Ti (β, for N, 1173 to 1843 K) by measurement -> activation energy of diffusion 33.8 kcal/mol